Laboratory data

By experiment, one obtains for B a cohesive energy of 6.1 eV per atom.
Measurements on SrI2 yield a cohesive energy of 3.2 eV per atom.
By experiment, one obtains for Ti (sublimation enthalpy at 298 K, 298 K) a cohesive energy of 4.9 eV per atom.
Measurements on Nd2O3 (0 K) yield a cohesive energy of 6.6 eV per atom.